Experimental results

FePt3 (disordered) | measured | magnetic order ferromagnetic